Reported measurements

Experiments find that CsCdYSe3 ((010) face, orthorhombic) has a band gap of 2.5 eV.

Experiments find that Cs4GeP4S12 (monoclinic) has a band gap of 3.1 eV.

Experiments find that GaSb (F-43m, zincblende, direct) has a band gap of 0.8 eV.

Experiment gives GaInP2 a band gap of 1.8 eV.